[experimental] Fe3O4 (Fd-3m, inverse spinel, octahedral Fe site, for Fe-O): bond length = 2.1 Å
[experimental] KOH (NaCl type, for K-O): bond length = 2.9 Å